Reported measurements

K3Li2Nb5O15 (tetragonal tungsten bronze, approximate) by measurement -> melting point 1000 °C
NbTa8C9 by measurement -> melting point 3827 °C
As2Te3 by measurement -> melting point 362 °C
TiC by measurement -> melting point 3140 °C
Ca10(PO4)6(OH)2 (hydroxyapatite, synthetic) by measurement -> melting point 1614 °C
InP (cubic) by measurement -> melting point 1057 °C
Li2SiO3 (orthorhombic) by measurement -> melting point 1204 °C
H3PO3 by measurement -> melting point 73.8 °C
N2 (solid) by measurement -> melting point -209 °C
Ti3Al (solidus) by measurement -> melting point 1600 °C
CeAl4 (β, incongruent) by measurement -> melting point 1243 °C
NdB4 (tetragonal) by measurement -> melting point 2350 °C
Cu2Sn4S9 (incongruent) by measurement -> melting point 665 °C
PbSe by measurement -> melting point 1078 °C
Cs2PbI2Cl2 (I4/mmm) by measurement -> melting point 421 °C
Ca3Li0.275Nb1.775Ga2.95O12 (Ia-3d, garnet, congruent, approximate) by measurement -> melting point 1450 °C